composition & method & activation energy of diffusion [kJ/mol] \\
\hline
Pb0.129Tl0.871 (polycrystal, for Pb, 479 to 596 K) & experiment & 124.4 \\
NaI (for Tl, 670 to 910 K) & experiment & 113 \\
Fe (Fm-3m, γ, interstitial mechanism, for N) & experiment & 145 \\
TiAl (P4/mmm, L1_0, fit below 1470 K, for Fe) & experiment & 252 \\
MoO3 (for Tc, 753 to 973 K) & experiment & 121.4 \\
Fe (Fm-3m, γ, for Fe, 1183 to 1663 K) & experiment & 285 \\
Fe (Fm-3m, γ, fcc, A1, for Fe, 1335 to 1666 K) & experiment & 270 \\
Al (for Cu) & experiment & 125 \\
Fe (α, for P, 1078 to 1153 K) & experiment & 271 \\
NaCl (for Ca, 700 to 1020 K) & experiment & 87 \\
Fe (polycrystal, α, paramagnetic, for Fe, 1052 to 1148 K) & experiment & 250.58 \\
PbS (Fm-3m, halite, for S) & experiment & 133 \\
Mo (polycrystal, for W, 2093 to 2453 K) & experiment & 569.4 \\
Cu (polycrystal, for Eu, 1023 to 1243 K) & experiment & 112.4 \\
Nb (for Cr, 1226 to 1708 K) & experiment & 349.6 \\
Fe (austenite (γ, fcc), for N) & experiment & 166 \\